Measured properties

Q: What quadrupole splitting has been measured for Nb6Sn5 (for Sn)?
A: 1.13 mm/s.

Q: What quadrupole splitting has been measured for MnTiO3 (MnTiO3 II (corundum structure), 57Fe-doped sample, for Fe, 298 K)?
A: 1.32 mm/s.

Q: What quadrupole splitting has been measured for Fe3(SO4)4(H2O)14 (roemerite, ferric site, 27% of Fe, for Fe)?
A: 0.25 mm/s.

Q: What quadrupole splitting has been measured for Cs2FeF5 (powder, for Fe, 300 K)?
A: 0.83 mm/s.

Q: What quadrupole splitting has been measured for Zn0.95Fe0.05O (P63mc, powder, zincite, as-milled, nominal composition, for Fe, 298 K)?
A: 0.62 mm/s.

Task: give the experimental result for Er13.5Fe44.5B42 (for Fe, 4.2 K).
Answer: quadrupole splitting 0.53 mm/s

Task: give the experimental result for Co2SnO4 (Fd-3m, spinel, for Sn, 298 K).
Answer: quadrupole splitting 0.8 mm/s

Q: What quadrupole splitting has been measured for Te3Cl2 (polycrystal, two-coordinate Te site, for Te, 4.2 K)?
A: 8.1 mm/s.

Q: What quadrupole splitting has been measured for CaLaBaCu2.91Fe0.09O7 (P4/mmm, doublet B, Fe at Cu(1) site, fivefold pyramidal oxygen coordination, for Fe, 298 K)?
A: 1.15 mm/s.

Task: give the experimental result for FeSiO3 (pyroxene, octahedral Fe2+, smaller-splitting site, for Fe, 298 K).
Answer: quadrupole splitting 1.91 mm/s

Q: What quadrupole splitting has been measured for FeOOH (β, one of two Fe components, lower isomer shift, for Fe, 300 K)?
A: 0.55 mm/s.

Q: What quadrupole splitting has been measured for YBa2(Cu0.95Fe0.05)3O7 (powder, doublet B; similar for all Fe and oxygen contents, oxygen content nominal, for Fe)?
A: 1.1 mm/s.

Task: give the experimental result for TmFe4B (6i site, 1 B neighbour, for Fe, 300 K).
Answer: quadrupole splitting 0.1 mm/s

Task: give the experimental result for BaFe11MnO19 (powder, hexaferrite, 4f2 site, magnetic sextet, for Fe, 300 K).
Answer: quadrupole splitting 0.19 mm/s

Q: What quadrupole splitting has been measured for GdMn4Al8 (I4/mmm, ThMn12 type, for Gd)?
A: 0.78 mm/s.

Task: give the experimental result for FeAs2 (Pnnm, löllingite, for Fe).
Answer: quadrupole splitting 1.68 mm/s